Measured properties

Q: What core-level binding energy has been measured for Sb2O5 (3d5/2, for Sb)?
A: 530.6 eV.

Task: give the experimental result for SbSI ((110) face, 3d5/2, C 1s at 284.5 eV, for Sb, 293 K).
Answer: core-level binding energy 529 eV

Q: What core-level binding energy has been measured for Mg(PO3)2 (amorphous, O 1s, double-bonded oxygen (P=O), fitted component, C 1s referenced, for O)?
A: 531.15 eV.

Q: What core-level binding energy has been measured for Ho (4p1/2, for Ho)?
A: 349 eV.

Task: give the experimental result for Mg7Si8O22(OH)2 (anthophyllite, 2p, first of two values listed, for Mg).
Answer: core-level binding energy 50.95 eV

Task: give the experimental result for CuCl2 (2p3/2 main line, referenced to C 1s at 285.6 eV, for Cu).
Answer: core-level binding energy 936 eV

Task: give the experimental result for KNiF3 (powder, 2p3/2, relative to vacuum, charging-corrected with C 1s = 290.0 eV, for K).
Answer: core-level binding energy 297.7 eV

Q: What core-level binding energy has been measured for W (4f5/2, minor W phase in exfoliated WS2, for W)?
A: 34.3 eV.

Q: What core-level binding energy has been measured for V (2p3/2, relative to Fermi level, for V)?
A: 512.1 eV.

Q: What core-level binding energy has been measured for TiS2 (Ti 2p3/2, for Ti)?
A: 456.5 eV.

Task: give the experimental result for MoO3 (3d5/2, for Mo).
Answer: core-level binding energy 232.4 eV

Task: give the experimental result for C (monolayer, graphene, 1s, for C).
Answer: core-level binding energy 284.6 eV

Task: give the experimental result for Fe (2p3/2 (L3), for Fe).
Answer: core-level binding energy 707 eV

Task: give the experimental result for Si (Si 2p, Si0 substrate signal under thin organosiloxane film, for Si).
Answer: core-level binding energy 99.5 eV

Task: give the experimental result for Cu (2p1/2, for Cu).
Answer: core-level binding energy 952.6 eV

Task: give the experimental result for Rh (3d3/2, for Rh).
Answer: core-level binding energy 311.9 eV

Q: What core-level binding energy has been measured for Al2Si4O10(OH)2 (pyrophyllite, 2p, for Si)?
A: 102.88 eV.

Task: give the experimental result for U (5p1/2, one-particle approximation not valid, for U).
Answer: core-level binding energy 257 eV

Q: What core-level binding energy has been measured for SiO2 (amorphous, film, Si 2p, thermally grown, for Si)?
A: 103.6 eV.

Task: give the experimental result for U (4s, for U).
Answer: core-level binding energy 1439 eV

Q: What core-level binding energy has been measured for Tl2CaBa2Cu2O8 (ceramic, 4d5/2, C1s at 285.0 eV, sample about 80% this phase, for Tl)?
A: 385.2 eV.

Q: What core-level binding energy has been measured for Mg (2p, for Mg)?
A: 49.8 eV.

Task: give the experimental result for Ba (3d5/2, for Ba).
Answer: core-level binding energy 780.5 eV

Task: give the experimental result for Cr(OH)3 (film, 2p1/2, in passive film on Ni superalloy, for Cr).
Answer: core-level binding energy 587.4 eV

Task: give the experimental result for Sb (3d5/2, for Sb).
Answer: core-level binding energy 528.3 eV

Q: What core-level binding energy has been measured for Na2N2O3 (1s, N of the NO2 group (ONN*O2), for N)?
A: 403.9 eV.

Q: What core-level binding energy has been measured for AlBr3 (2p, for Al)?
A: 75.4 eV.

Task: give the experimental result for Er (4d, for Er).
Answer: core-level binding energy 167.6 eV

Q: What core-level binding energy has been measured for La2O3 (3d5/2 main peak, lower energy of two, for La)?
A: 836 eV.

Task: give the experimental result for K2TaF7 (4d5/2, for Ta).
Answer: core-level binding energy 235.1 eV

Task: give the experimental result for YFe2H (3d5/2, relative to Fermi level, for Y).
Answer: core-level binding energy 156.2 eV

Task: give the experimental result for Si (Si 2p, for Si).
Answer: core-level binding energy 99.5 eV